Ge (acceptor, second level, Sb-compensated, for Zn) by measurement -> defect level above the valence band 0.09 eV
InSb (acceptor, for Mg) by measurement -> defect level above the valence band 0.0099 eV
Ge (interstitial, deep donor, for Cu) by measurement -> defect level above the valence band 0.23 eV
Ge (acceptor, low concentration, for Fe) by measurement -> defect level above the valence band 0.34 eV
Ge (acceptor, impurity ionisation energy, for Hg) by measurement -> defect level above the valence band 0.086 eV
GaP (acceptor, for Zn) by measurement -> defect level above the valence band 0.07 eV
SiC (P63mc, 6H, acceptor, thermal ionisation energy, one of two levels, for Be) by measurement -> defect level above the valence band 0.6 eV
Ga2O3 (β, Mg-doped insulating crystal, for Mg) by measurement -> defect level above the valence band 1.1 eV
SiC (P63mc, 6H, acceptor, deep Be on Si site with adjacent C vacancy, for Be) by measurement -> defect level above the valence band 0.6 eV
Ge (acceptor, ionization energy, in Ni-doped Ge, for vacancy) by measurement -> defect level above the valence band 0.02 eV
SiC (P63mc, 6H, V4+ ground state, for V) by measurement -> defect level above the valence band 1.4 eV
GaAs (F-43m, acceptor, for C) by measurement -> defect level above the valence band 0.027 eV